{"formula": "K0.946Li0.054TaO3", "source": "experimental", "ferroelectric Curie temperature [K]": 70}
{"formula": "(NH4)2SO4 (extrapolated onset)", "source": "experimental", "ferroelectric Curie temperature [K]": 225.7}
{"formula": "Bi0.71Ba0.29Fe0.71Ti0.29O3 (ceramic, approximate, diffuse frequency-dependent maximum, 2 wt% Bi2O3 added)", "source": "experimental", "ferroelectric Curie temperature [K]": 740}
{"formula": "BiFeO3 (perovskite, approximate)", "source": "experimental", "ferroelectric Curie temperature [K]": 1100}
{"formula": "Ba0.6Sr0.4TiO3 (ceramic, cubic-tetragonal transition, on heating)", "source": "experimental", "ferroelectric Curie temperature [K]": 273}
{"formula": "GeTe (approximate)", "source": "experimental", "ferroelectric Curie temperature [K]": 673}
{"formula": "Ba2NaNb3.25Ta1.75O15 (tungsten bronze)", "source": "experimental", "ferroelectric Curie temperature [K]": 550}
{"formula": "PbTa2O6 (potassium tungsten bronze type)", "source": "experimental", "ferroelectric Curie temperature [K]": 523}
{"formula": "Sr0.67Ba0.33Nb2O6", "source": "experimental", "ferroelectric Curie temperature [K]": 333}
{"formula": "KNbO3 (perovskite)", "source": "experimental", "ferroelectric Curie temperature [K]": 691}
{"formula": "Ba0.9Sr0.1Ti2O5 (polycrystal)", "source": "experimental", "ferroelectric Curie temperature [K]": 703}
{"formula": "K2Zn2(SO4)3 (langbeinite type)", "source": "experimental", "ferroelectric Curie temperature [K]": 136}
{"formula": "TbMnO3 (at onset of spiral Mn spin ordering)", "source": "experimental", "ferroelectric Curie temperature [K]": 28}
{"formula": "KNbO3 (Amm2, perovskite)", "source": "experimental", "ferroelectric Curie temperature [K]": 708}
{"formula": "CaB3O4(OH)3(H2O) (colemanite)", "source": "experimental", "ferroelectric Curie temperature [K]": 270}
{"formula": "CsH2AsO4 (KH2PO4 type)", "source": "experimental", "ferroelectric Curie temperature [K]": 143}
{"formula": "TbMn2O5", "source": "experimental", "ferroelectric Curie temperature [K]": 40}
{"formula": "Gd2(MoO4)3 (improper ferroelectric, zone-boundary soft mode transition)", "source": "experimental", "ferroelectric Curie temperature [K]": 430}
{"formula": "SrBi2Nb2O9", "source": "experimental", "ferroelectric Curie temperature [K]": 713}
{"formula": "KTa0.62Nb0.38O3", "source": "experimental", "ferroelectric Curie temperature [K]": 283}
{"formula": "Ba2.11Na0.78Nb5O15 (tungsten bronze)", "source": "experimental", "ferroelectric Curie temperature [K]": 843}
{"formula": "K0.95Li0.05Ta0.44Nb0.56O3 (heating run)", "source": "experimental", "ferroelectric Curie temperature [K]": 420}
{"formula": "PbTiO3 (perovskite, approximate, on cooling, cubic to tetragonal)", "source": "experimental", "ferroelectric Curie temperature [K]": 765}
{"formula": "KH2PO4 (tetragonal I-42d to orthorhombic Fdd2)", "source": "experimental", "ferroelectric Curie temperature [K]": 123}